Values from experiment

- NaHSO4(H2O): melting point (experimental) 58 °C
- SO2 (triple point): melting point (experimental) -75.46 °C
- U (γ, bcc): melting point (experimental) 1133 °C
- CaMgSi2O6 (C2/c, diopside): melting point (experimental) 1391 °C
- Co (β, fcc): melting point (experimental) 1495 °C
- MnSe0.9S0.1 (minimum of melting curve, composition approximate): melting point (experimental) 1510 °C
- ReOF4: melting point (experimental) 108 °C
- W2B (congruent): melting point (experimental) 2740 °C
- VN (Fm-3m, NaCl type, approximate): melting point (experimental) 2050 °C
- ReSi2 (approximate): melting point (experimental) 1927 °C
- LaC2: melting point (experimental) 2438 °C
- NaBr: melting point (experimental) 765 °C